Cs₂SnS₁₄
Band gap: 2.44 eV

Ti0.2Ta0.8S2
Band gap: 0 eV